Experimental results

[measured] Cs6P6O18(H2O)6 (triclinic): unit cell = a = 9.904 Å, b = 9.898 Å, c = 9.013 Å
[measured] TiO2 (TiO2-II, 298 K): unit cell = b = 5.498 Å
[measured] Ba0.7Sr0.3TiO3 (film, tetragonal, heteroepitaxial on (100) MgO, strained, 298 K): unit cell = a = 3.955 Å, c = 3.997 Å
[measured] Mg(UO2)2(AsO4)2(H2O)12 (P42/n, novacekite I): unit cell = a = 14.3 Å, c = 22 Å
[measured] CdYb2S4 (Fd-3m, spinel): unit cell = a = 11.068 Å
[measured] YNiB4 (I4/mmm, 298 K): unit cell = a = 7.535 Å, c = 8.526 Å
[measured] Na4Cr(CN)6(H2O)10 (173 K): unit cell = a = 9.866 Å, b = 11.502 Å, c = 9.152 Å
[measured] RbCd4Ga5Se12 (hexagonal axes, rhombohedral): unit cell = a = 14.356 Å, c = 9.774 Å
[measured] Cu0.875InSnS4 (cubic): unit cell = a = 10.487 Å
[measured] Tl2TeO3 (β): unit cell = a = 8.975 Å, b = 4.853 Å, c = 11.884 Å
[measured] BeK4P2 (R-3m): unit cell = a = 5.588 Å, c = 25.132 Å
[measured] K3As (P63/mmc, Na3As type): unit cell = a = 5.782 Å, c = 10.222 Å
[measured] ZnS (F-43m, zinc blende): unit cell = a = 5.43 Å
[measured] Fe4(AsO4)3(SO4)(OH)(H2O)15 (zykaite): unit cell = a = 20.85 Å, b = 7.033 Å, c = 36.99 Å
[measured] GaN (film, compressively strained epilayer, 73% relaxed, MBE): unit cell = a = 3.158 Å, c = 5.204 Å
[measured] Ag3Pb6Sb11S24 (ramdohrite, monoclinic): unit cell = a = 8.735 Å, b = 13.054 Å, c = 19.312 Å
[measured] AlN (hexagonal, 611 K): unit cell = a = 3.116 Å, c = 4.986 Å
[measured] Bi1.2Y0.8O3 (Fm-3m, powder, δ, defect fluorite, 298 K): unit cell = a = 5.447 Å
[measured] Xe (Fm-3m, fcc (Cu type), solid below -111.76 C): unit cell = a = 6.35 Å
[measured] Li0.5SnNbSe3 (lithium-intercalated layered compound): unit cell = c = 37.28 Å
[measured] Co (P63/mmc, hcp, 298 K): unit cell = a = 2.506 Å, c = 4.069 Å
[measured] Ag5SbS4 (stephanite, 298 K): unit cell = a = 7.837 Å, b = 12.467 Å, c = 8.538 Å
[measured] (NH4)2PtCl6 (cubic): unit cell = a = 9.843 Å
[measured] ZrO2 (monoclinic (baddeleyite)): unit cell = a = 5.169 Å, b = 5.232 Å, c = 5.342 Å